Experimental results

composition & method & electron–phonon coupling constant \\
\hline
Mo (from Tc and Debye temperature with mu* = 0.13, McMillan) & experiment & 0.41 \\